formula	breakdown field (measured) [kV/cm]
Pb(Mg0.3Nb0.6Ti0.1)O3 (film, 750 nm thick)	2620
Pb(Mg0.3Nb0.6Ti0.1)O3 (film, 500 nm thick)	2330
Al2O3 (R-3c, ceramic, α, 60 Hz AC rms, 0.13 cm thick, 99.9% pure, grain size 15-45 um)	200.7